Experimental results

## P4N4Cl8 (P42/n, K form, tetragonal, average, metastable cyclic tetramer, molecular crystal, for P-Cl)
Experimental results
bond length: 2 Å

## KF (solid compared with melt, probably near melting point, for K-F)
Experimental results
bond length: 2.8 Å

## (NSF)4 (P-421c, for S-F)
Experimental results
bond length: 1.6 Å

## Sr (Im-3m, γ, bcc, for Sr-Sr, 887 K)
Experimental results
bond length: 4.2 Å